Experiment gives C (graphite, specific gravity, commercial pigment or extender grade) a density of 2.25 g/cm³.
Experiments find that PdS (P42/m, 300 K) has a density of 6.7 g/cm³.
Experiment gives WO3 (P-1, powder, triclinic, calculated from X-ray cell) a density of 7.27 g/cm³.
Experiment gives NaNO3 (R-3c, calcite type) a density of 2.267 g/cm³.